compound	ordered moment (experimental) [μB]
Tb0.75Y0.25Co3B2 (for Co, 4.6 K)	0.5